Values from experiment

Ag2S (alpha, 298 K) was studied experimentally, and its formation enthalpy equals -31.8 kJ/mol.
FeO was studied experimentally, and its formation enthalpy equals -266.9 kJ/mol.
MoO3 (298 K) was studied experimentally, and its formation enthalpy equals -756 kJ/mol.
As measured, Al2Se3 (298.15 K) is found to have a formation enthalpy of -532 kJ/mol.
As measured, UAl4 (orthorhombic, 298 K) is found to have a formation enthalpy of -130.6 kJ/mol.
H3PO4 (crystalline, 298 K) was studied experimentally, and its formation enthalpy equals -1281 kJ/mol.
FeTiO3 (R-3, ilmenite, 298.15 K) was studied experimentally, and its formation enthalpy equals -1231.9 kJ/mol.
CaSO4 (298 K) was studied experimentally, and its formation enthalpy equals -1432 kJ/mol.